- P (white): density (lab-measured) 1.9 g/cm³
- CdTl2SnSe4 (α, tetragonal, calculated from X-ray lattice parameters): density (lab-measured) 7.1 g/cm³
- CaCO3 (powder, chalk): density (lab-measured) 2.7 g/cm³
- Hg3OTe2 (powder): density (lab-measured) 8.7 g/cm³
- Ca2SiO4(H2O) (second orthorhombic phase ({100} laths)): density (lab-measured) 2.8 g/cm³
- F2 (solid, solid at melting point): density (lab-measured) 1.8 g/cm³
- Ca3Al2(SiO4)3 (Ia-3d, garnet, given as specific gravity): density (lab-measured) 3.6 g/cm³
- TiS2 (P-3m1, CdI2 type): density (lab-measured) 3.2 g/cm³
- H2Ca5(AsO4)4(H2O)4 (C2/c, sainfeldite): density (lab-measured) 3 g/cm³
- Yb2S3 (hexagonal): density (lab-measured) 6.1 g/cm³
- ZnO (hexagonal): density (lab-measured) 5.7 g/cm³
- Be3Al2Si6O18 (beryl, natural mineral, specific gravity): density (lab-measured) 2.7 g/cm³
- Ba(Sc0.5Sb0.5)O3 (perovskite-type): density (lab-measured) 6.5 g/cm³
- Be (P63/mmc, hcp): density (lab-measured) 1.8 g/cm³
- NaAlSi2O6 (jadeite, specific gravity): density (lab-measured) 3.3 g/cm³
- Ir: density (lab-measured) 22 g/cm³